- Au: vacancy formation energy (measured) 0.95 eV
- Pt: vacancy formation energy (measured) 1.5 eV
- Al (fcc): vacancy formation energy (measured) 0.73 eV
- Fe61Al39 (Pm-3m, B2, effective formation enthalpy): vacancy formation energy (measured) 0.98 eV
- Pb: vacancy formation energy (measured) 0.54 eV
- Ni: vacancy formation energy (measured) 1.6 eV
- Cd: vacancy formation energy (measured) 0.52 eV
- TiO2 (doubly ionised vacancy, oxygen released as 1/2 O2 gas, for O): vacancy formation energy (measured) 4.8 eV
- Ti (α (hcp)): vacancy formation energy (measured) 1.3 eV
- In: vacancy formation energy (measured) 0.54 eV
- V (Im-3m, bcc): vacancy formation energy (measured) 2.1 eV
- Cu (for Cu): vacancy formation energy (measured) 1.3 eV
- Xe (solid, for Xe): vacancy formation energy (measured) 0.1 eV
- Mg (hcp): vacancy formation energy (measured) 0.89 eV
- TiAl (P4/mmm, γ (L1_0), for Ti): vacancy formation energy (measured) 1.4 eV
- W: vacancy formation energy (measured) 3.7 eV
- Fe (α (bcc)): vacancy formation energy (measured) 1.6 eV
- Mo (for Mo): vacancy formation energy (measured) 3 eV
- Ag (fcc): vacancy formation energy (measured) 1.1 eV
- Ni (monovacancy, trapping model analysis): vacancy formation energy (measured) 1.7 eV
- Ar (solid, for Ar): vacancy formation energy (measured) 0.06 eV
- Li (Im-3m, bcc): vacancy formation energy (measured) 0.48 eV
- Hf (P63/mmc, α (hcp)): vacancy formation energy (measured) 2.5 eV
- Pb (monovacancy, trapping model analysis): vacancy formation energy (measured) 0.5 eV